Q: What thermal conductivity has been measured for Cr23C6 (298 K)?
A: 19.67 W/(m K).

Task: give the experimental result for NaCl (polycrystal, pressed at 8000 atm, 273 K).
Answer: thermal conductivity 7.1 W/(m K)

Q: What thermal conductivity has been measured for KGd(WO4)2 (monoclinic, along [100])?
A: 2.8 W/(m K).

Q: What thermal conductivity has been measured for (Hf0.314Zr0.314Ce0.314Y0.029Ca0.029)O2?
A: 1.65 W/(m K).

Q: What thermal conductivity has been measured for Si3N4 (ceramic, bulk density 3.31 g/cm3)?
A: 15 W/(m K).

Q: What thermal conductivity has been measured for FeTiO3 (ilmenite, 293 K)?
A: 2.2 W/(m K).

Q: What thermal conductivity has been measured for C (Fd-3m, diamond, best type IIa natural diamond, 300 K)?
A: 2500 W/(m K).

Task: give the experimental result for NH4H2PO4 (in the basal plane, 298 K).
Answer: thermal conductivity 1.3 W/(m K)